Measured properties

When Si0.975Ge0.025 (acceptor, double-negative charge state, activation energy, n-type, proton-irradiated, for Ge-vacancy pair) is measured, the defect level below the conduction band is 0.29 eV. When Si (muonium (+/-) occupancy level, for Mu) is measured, the defect level below the conduction band is 0.34 eV. When InP (deep acceptor on In site, Fe3+/Fe2+ (5E level), thermal activation energy, semi-insulating, for Fe) is measured, the defect level below the conduction band is 0.64 eV. When Si (double donor, neutral charge state, isolated substitutional, for Te) is measured, the defect level below the conduction band is 0.2 eV.